Values from experiment

Na (bcc, 293 K) by measurement -> thermal conductivity 134 W/(m K)
Nb (Im-3m, bcc, 1000 K) by measurement -> thermal conductivity 64.4 W/(m K)
MgAl2O4 (ceramic, dense-sintered, 1273 K) by measurement -> thermal conductivity 5.44 W/(m K)
ZnO (298 K) by measurement -> thermal conductivity 40 W/(m K)
SrB6 (ceramic, 293 K) by measurement -> thermal conductivity 26 W/(m K)
Ag (298 K) by measurement -> thermal conductivity 418.1 W/(m K)
AlN (ceramic, sintered without additive, limited by oxygen impurity, 298 K) by measurement -> thermal conductivity 70 W/(m K)
Pb (pure, 173 K) by measurement -> thermal conductivity 36.5 W/(m K)
Zn (polycrystal, hot rolled) by measurement -> thermal conductivity 107 W/(m K)
Na (bcc, 298 K) by measurement -> thermal conductivity 142 W/(m K)
Pt (pure, 293 K) by measurement -> thermal conductivity 71 W/(m K)
AlN (oxygen 1-5e20 cm-3, 80 K) by measurement -> thermal conductivity 290 W/(m K)
Th (298 K) by measurement -> thermal conductivity 54 W/(m K)
C (Fd-3m, diamond, type IIa, 473 K) by measurement -> thermal conductivity 1300 W/(m K)
Pt (273 K) by measurement -> thermal conductivity 70.013 W/(m K)
TiO2 (before irradiation, sample density 4.01 g/cm3, 293 K) by measurement -> thermal conductivity 6.9 W/(m K)